composition & method & melting point [°C] \\
\hline
CaAl2Si2O8 (anorthite, nitrogen gas thermometer scale) & experiment & 1550 \\